[experimental] Si (crystalline bulk): band gap = 1.1 eV
[experimental] InN (P63mc, wurtzite, approximate intrinsic gap, without Burstein-Moss shift): band gap = 0.7 eV
[experimental] PtSb2: band gap = 0.1 eV
[experimental] GaP (indirect (apparently), absorption edge, optical absorption): band gap = 2.2 eV
[experimental] CdTe (F-43m, zincblende, 0 K): band gap = 1.6 eV
[experimental] PbS (approximate value): band gap = 0.4 eV
[experimental] ZnO (P63mc, wurtzite, A band, from free-exciton ground and excited states, photoluminescence): band gap = 3.4 eV
[experimental] CdSe (film, direct, annealed co-sputtered film, spectroscopic ellipsometry, 298 K): band gap = 1.7 eV
[experimental] KF: band gap = 10.7 eV
[experimental] Ar (solid, between occupied and unoccupied single-particle bands): band gap = 14.2 eV
[experimental] AgInSe2 (I-42d, chalcopyrite, 298 K): band gap = 1.2 eV
[experimental] Cu2O (Pn-3m, cuprite): band gap = 2.1 eV
[experimental] ZnSe (free-standing bulk, direct at zone centre): band gap = 2.6 eV
[experimental] CdTe (F-43m, zinc blende, direct, at liquid nitrogen or helium temperature, reflectivity): band gap = 1.6 eV
[experimental] OsSbS (thermal gap, from data above 700 K, resistivity vs temperature): band gap = 1.2 eV
[experimental] SiC (P63mc, 2H, indirect, exciton energy gap (exciton binding energy not added), 4 K): band gap = 3.3 eV
[experimental] Zn2GeO4 (300 K): band gap = 4.9 eV
[experimental] SnTe (β, direct, 300 K): band gap = 0.2 eV
[experimental] PbSe (0 K): band gap = 0.2 eV
[experimental] SrCdGeS4 (orthorhombic): band gap = 2.6 eV
[experimental] CdSe (hexagonal, point group 6mm, direct, 298 K): band gap = 1.7 eV
[experimental] HgIn2Te4 (defect chalcopyrite (uncertain), 298 K): band gap = 0.9 eV
[experimental] GaSb (zincblende, 300 K): band gap = 0.7 eV
[experimental] BiOCl: band gap = 3.3 eV
[experimental] CuBr (low temperature, exciton energy plus binding energy, exciton spectroscopy): band gap = 3.1 eV
[experimental] AlN (P63mc, wurtzite): band gap = 6.2 eV
[experimental] SmS (semiconducting, 4f-5d separation): band gap = 0.2 eV
[experimental] CdS (P63mc, wurtzite, direct, 300 K): band gap = 2.4 eV
[experimental] Cu2ZnSnSe4 (approximate value): band gap = 1.1 eV
[experimental] CsSb (P212121): band gap = 0.8 eV
[experimental] ZnGeAs2 (chalcopyrite, nominal value): band gap = 1.1 eV
[experimental] NaNb0.5Ta0.5O3: band gap = 3.3 eV